Reported measurements

composition	linear thermal expansion coefficient (measured) [10⁻⁶/K]
Bi (in the basal plane, 500 K)	11.9
AlN (ceramic, 99.8% pure, 298 to 673 K)	4.3
Y3Fe4Al1O12 (polycrystal, garnet, 623 K)	11.1
Mg2Al4Si5O18 (cordierite, along c, 298 to 1273 K)	-1.1
Nd0.07Y0.93Ca4O(BO3)3 (along Y, 298 to 572.5 K)	4.2
Er (along a, 500 K)	6.4
YbB12 (293 to 573 K)	3.9
Nb (bcc, 293 K)	7.6
WSi2 (film, co-sputtered on Si and GaAs, average)	6
Al (>99.5% pure)	23.6
W (Im-3m, bcc, 2373 K)	7.3
Nd0.5Sr0.5MnO3	13.6